Reported measurements

formula	defect level above the valence band (experimental) [meV]
Ge (double acceptor, first level, for Be)	24.81
Si (double donor, V++ to V+ transition, isolated vacancy, thermal activation energy for hole emission, for vacancy)	130